CuInTe2 is a semiconductor with a gap of 0.95 eV.

PtBiTe is metallic, so its gap is 0 eV.